By experiment, one obtains for Au (fcc, 273 to 373 K) a linear thermal expansion coefficient of 14.3 10⁻⁶/K.

By experiment, one obtains for Pt (commercially pure, annealed, 293 K) a linear thermal expansion coefficient of 9.1 10⁻⁶/K.

Measurements on NiO (ceramic, 473 K) yield a linear thermal expansion coefficient of 13.2 10⁻⁶/K.

Measurements on Ge (600 K) yield a linear thermal expansion coefficient of 6.7 10⁻⁶/K.

By experiment, one obtains for YAlO3 (orthorhombic perovskite, along c) a linear thermal expansion coefficient of 10.8 10⁻⁶/K.

By experiment, one obtains for Si (600 K) a linear thermal expansion coefficient of 3.8 10⁻⁶/K.

Measurements on GaP (573 K) yield a linear thermal expansion coefficient of 5.7 10⁻⁶/K.

By experiment, one obtains for Al2O3 (ceramic, 99.5% alumina substrate) a linear thermal expansion coefficient of 7.1 10⁻⁶/K.